Experimental results

Experiment gives GaAs (approximate, microwave substrate) a static permittivity of 12.5. Experiment gives KH2PO4 (small alternating voltage, along a, 298 K) a static permittivity of 42. Experiment gives SiO2 (amorphous, fused silica, electrical value, long-wavelength limit) a static permittivity of 3.75. Experiment gives La1.2Y0.8O3 (film, hexagonal) a static permittivity of 26.